| compound | unit cell, experimental |
|---|---|
| AgCNO (R-3, trigonal) | a = 15.427 Å, c = 5.726 Å |
| Ce (α (collapsed cubic close-packed), 90 K) | a = 4.82 Å |
| ThTi2O6 (α, synthetic, flux method) | a = 10.808 Å, b = 8.58 Å, c = 5.196 Å |
| YbRu3B2 (P6/mmm, hexagonal CeCo3B2 type) | c = 3.006 Å |
| Ca2SiO4 (γ (olivine type)) | b = 6.782 Å, c = 5.091 Å |
| CeC2 (I4/mmm, CaC2 type, tetragonal) | a = 3.878 Å, c = 6.488 Å |
| RuSe3Cl9 (tetragonal) | a = 6.44 Å, b = 6.44 Å, c = 9.62 Å |
| Ni75.38Al23.41B1.21 (Pm-3m, powder, L1_2, annealed, 298 K) | a = 3.581 Å |
| TmTiO3 (orthorhombic perovskite) | a = 5.306 Å, b = 5.647 Å, c = 7.607 Å |
| TbAs (Fm-3m, NaCl type) | a = 5.824 Å |
| ZrP2O7 (K6_1) | a = 8.2 Å |
| HoBe13 (Fm-3c, NaZn13 type) | a = 10.22 Å |
| Ni52Mn25Ga23 (7M martensite, monoclinic, gamma = 90.5 deg, cubic parent-phase axes) | a = 6.14 Å, b = 5.78 Å, c = 5.51 Å |
| MgSiO3 (enstatite) | a = 18.23 Å, b = 8.84 Å, c = 5.19 Å |
| CdYb4S7 (monoclinic) | a = 12.6 Å, b = 3.74 Å, c = 11.35 Å |
| P4S5 (β, monoclinic) | a = 6.389 Å, b = 10.966 Å, c = 6.613 Å |
| V2AlC (211 MAX phase) | a = 2.914 Å, c = 13.19 Å |
| Pb2Fe2O5 (tetragonal) | a = 7.79 Å, c = 15.85 Å |
| Fe2Nb (Laves, phase within Nd-Fe-B magnet alloy) | a = 4.82 Å, c = 7.87 Å |
| NH4NO3 (IV) | c = 4.93 Å |
| Cu4SnS4 (α, monoclinic, 170 K) | a = 10.058 Å, b = 13.489 Å, c = 10.085 Å |
| CdF2 (Fm-3m, fluorite type) | a = 5.388 Å |
| Zr4Co2N (Fd-3m, eta (filled Ti2Ni type)) | a = 12.16 Å |
| YbBa2Cu3O7 (ceramic, orthorhombic 1-2-3, oxygen content 7-delta) | a = 3.81 Å, b = 3.88 Å, c = 11.66 Å |